Values from experiment

formula & method & bulk modulus [GPa] \\
\hline
Ge (diamond) & experiment & 75 \\